Values from experiment

Q: What bulk modulus has been measured for Ni (cubic, derived from single-crystal elastic constants, 220 K)?
A: 184.9 GPa.